Measured properties

composition, source, Curie temperature [K]
"Co2NbSn (Pmma, orthorhombic low-temperature phase)", experimental, 116
"La0.7Sr0.3MnO3 (R-3c, rhombohedral perovskite)", experimental, 370
Mn0.3Cr0.7Sb, experimental, 255
"MnFe2O4 (Fd-3m, spinel)", experimental, 570
MnMn(CN)6, experimental, 49
Tb0.5Ho0.5, experimental, 80
Fe (round figure), experimental, 1000
DyFe0.8Ni0.2O2.8F0.2, experimental, 630
"Dy (P63/mmc, hcp)", experimental, 89.5
"Mn0.97V0.03CoGe (polycrystal, first-order magnetostructural FM/PM transition, approximate, at 0.1 T, with thermal hysteresis)", experimental, 270
"Er (P63/mmc, hcp)", experimental, 19.5
MgFe2O4, experimental, 710
"Eu2PdSi3 (AlB2-type hexagonal, ferromagnetic order of minority R1 (2b) Eu sites; R2 sites order antiferromagnetically at lower temperature)", experimental, 40
"Ni50Mn35.5In14.5 (polycrystal, martensite, ribbon annealed 10 min at 1123 K)", experimental, 210
"Tb5Si3Ge (Pnma, polycrystal, Gd5Si4 type)", experimental, 209.6
Fe78B13Si9 (amorphous), experimental, 710